By experiment, one obtains for Ba0.9La0.1Mn0.7Cu0.3O3 (Mn 2p3/2, deconvoluted Mn(IV) component, nominal composition, for Mn) a core-level binding energy of 642.3 eV. By experiment, one obtains for MoO3 (1s, referenced to C 1s at 285.0 eV, for O) a core-level binding energy of 531.1 eV. Measurements on V (L3, for V) yield a core-level binding energy of 513 eV. By experiment, one obtains for CuInSe2 (I-42d, chalcopyrite, 4d3/2, relative to valence band maximum, for In, 298 K) a core-level binding energy of 18.2 eV. Measurements on Ti2O3 (film, 2p3/2, minor component in anodic TiO2 coating, for Ti) yield a core-level binding energy of 456.9 eV. Measurements on V (2p1/2, for V) yield a core-level binding energy of 520 eV. By experiment, one obtains for Li3NiMnCoO6 (layered, 2p3/2, Mn3+, for Mn) a core-level binding energy of 641 eV. By experiment, one obtains for B4.55C (R-3m, polycrystal, rhombohedral, B 1s, B-C bonded component, for B) a core-level binding energy of 188.5 eV. By experiment, one obtains for Ti (2p, in transfer film on steel, for Ti) a core-level binding energy of 454.1 eV. Measurements on Ta (4f5/2, for Ta) yield a core-level binding energy of 23.49 eV. Measurements on TiO2 (film, N 1s, substitutional N dopant (about 1 at% total N), approximate, for N) yield a core-level binding energy of 396 eV. Measurements on Hf (3s, for Hf) yield a core-level binding energy of 2601 eV. Measurements on Au (4d3/2, for Au) yield a core-level binding energy of 352 eV. By experiment, one obtains for Ni(OH)2 (2p3/2 main line, for Ni) a core-level binding energy of 856.2 eV. Measurements on Co (L3 (2p3/2), relative to Fermi level, for Co) yield a core-level binding energy of 776.9 eV. By experiment, one obtains for Pt (4d5/2, for Pt) a core-level binding energy of 314.8 eV.